formula	hole mobility (measured) [cm²/(V s)]
Si (low field, doping below 1e15 cm-3, 298 K)	495
ZnO (film, 2.1e+17 carriers per cm³, Na-doped p-type, after ultraviolet irradiation)	7.9